Measured properties

[measured] LiVO3 (monoclinic, C2/c cell setting): monoclinic angle β = 110.48 °
[measured] Ca2FeB2Si2O10 (homilite): monoclinic angle β = 90.61 °